Table 9. Forbidden gap of some solids
Material	Eg (eV)
UPt2Ge2	0
GeTe	0.7